Laboratory data

When MnUO4 (Imma, orthorhombic, for Mn, 4.2 K) is measured, the ordered moment is 4.9 μB.
Researchers measured NiO (NaCl structure, for Ni) and found that its ordered moment is 1.8 μB.
Researchers measured CrSb (P63/mmc, NiAs type, for Cr, 4.2 K) and found that its ordered moment is 3 μB.
Researchers measured Pd3Mn (for Pd) and found that its ordered moment is 0.2 μB.
When NdNiO3 (perovskite, small-moment Nd site, for Nd, 0.2 K) is measured, the ordered moment is 0.8 μB.
When HoTiO3 (for Ho) is measured, the ordered moment is 8.1 μB.
When Fe3Al (D sites, 8 Fe nearest neighbours, for Fe) is measured, the ordered moment is 2.1 μB.
Researchers measured MnAl2O4 (spinel, for Mn) and found that its ordered moment is 3.3 μB.
Researchers measured Fe3Al (Fm-3m, D03, Fe1 site, for Fe) and found that its ordered moment is 1.5 μB.
Researchers measured Mn0.227Pd0.773 (long-period antiphase-domain superstructure, assuming zero Pd moment, for Mn, 77 K) and found that its ordered moment is 4.2 μB.
Researchers measured ZnV2O4 (I41/amd, tetragonally distorted spinel, for V, along c) and found that its ordered moment is 0.65 μB.
When Ho (P63/mmc, hcp, approximate, for Ho) is measured, the ordered moment is 10 μB.
Researchers measured PrBa2Cu3O7 (saturation moment in the ordered state, for Pr) and found that its ordered moment is 0.79 μB.
When MnGeN2 (for Mn, 298 K) is measured, the ordered moment is 3.5 μB.
When MnTiO3 (I, for Mn) is measured, the ordered moment is 4.5 μB.
When MnSeO4 (Pnma, β, ZnSO4 type, for Mn, 5 K) is measured, the ordered moment is 5 μB.